Laboratory data

- BaTiO3 (ceramic, tetragonal, poled): piezoelectric coefficient d31 (lab-measured) -79 pC/N
- PbTiO3 (ceramic, poled): piezoelectric coefficient d31 (lab-measured) -4 pC/N
- Pb0.85Ca0.15TiO3 (ceramic, poled at 6 kV/mm): piezoelectric coefficient d31 (lab-measured) -14 pC/N
- BaTiO3 (tetragonal, [111]-poled multidomain, 5.5 um domains, along [111], 298 K): piezoelectric coefficient d31 (lab-measured) -230 pC/N